compound	defect level below the conduction band (experimental) [eV]
Ge (substitutional, acceptor, 2-/3-, apparent activation energy, for Cr)	0.36
ZnO (P63mc, wurtzite, double donor, approximate (±0.2 eV), for O vacancy)	0.7
SiC (P63mc, 4H, donor, substitutional V, thermal activation energy, for V)	1.6
Ge (donor, (+/2+), n-type, electron-irradiated, for self-interstitial)	0.24